Measured properties

[measured] CaMgSi2O6 (diopside, 298 K): elastic constant C15 = 17 GPa
[measured] KAl3Si3O10(OH)2 (muscovite, 298 K): elastic constant C15 = -2 GPa
[measured] SnF2 (monoclinic, Cartesian axes 1 along a, 2 along b, 293 K): elastic constant C15 = -5.1 GPa
[measured] SiO2 (coesite, 298 K): elastic constant C15 = -36 GPa